As measured, Fe (Im-3m, bcc, low temperature) is found to have a saturation moment per atom of 2.2 μB.